Laboratory data

Experiment gives BaTiO3 (upper transition, to cubic phase) a ferroelectric Curie temperature of 393 K.
Experiment gives Ba0.99Mg0.01Ti2O5 (polycrystal, arc-melted, at 100 kHz) a ferroelectric Curie temperature of 666 K.
Experiments find that HCl (Cmc21, orthorhombic Bb2_1m) has a ferroelectric Curie temperature of 98 K.
Experiments find that Cd2Nb2O7 has a ferroelectric Curie temperature of 188 K.
Experiment gives BaTi0.91Ge0.09O3 (P4mm, ceramic, tetragonal perovskite) a ferroelectric Curie temperature of 399.53 K.
Experiment gives Ba2NaNb2.5Ta2.5O15 (tungsten bronze) a ferroelectric Curie temperature of 400 K.
Experiments find that BaTiO3 (perovskite, extremely pure crystal) has a ferroelectric Curie temperature of 401 K.
Experiments find that PbTiO3 (approximate) has a ferroelectric Curie temperature of 760 K.
Experiments find that Ba0.80Pb0.08Ca0.12TiO3 (ceramic) has a ferroelectric Curie temperature of 433 K.
Experiment gives La0.5Bi0.5Mn0.5Fe0.5O3 (approximate, polar-to-nonpolar transition from polarisation) a ferroelectric Curie temperature of 67 K.
Experiments find that K0.95Li0.05Ta0.56Nb0.44O3 (heating run, unpoled) has a ferroelectric Curie temperature of 329 K.
Experiment gives PbZr0.52Ti0.48O3 (ceramic) a ferroelectric Curie temperature of 593 K.
Experiment gives Ni3B7O13I (transition to orthorhombic weakly ferromagnetic state) a ferroelectric Curie temperature of 64 K.
Experiment gives Pb3NiNb2O9 (cubic) a ferroelectric Curie temperature of 148 K.
Experiment gives Ba2.14Li0.71Nb2.5Ta2.5O15 (tungsten bronze) a ferroelectric Curie temperature of 346 K.
Experiments find that SrCaKNb5O15 (tungsten bronze) has a ferroelectric Curie temperature of 546 K.